Measured properties

compound & method & longitudinal speed of sound [m/s] \\
\hline
Ni & experiment & 5850 \\